KInSnS4 (E_g = 2.3 eV) is a semiconductor. In2S3 has a band gap of around 2.0 eV.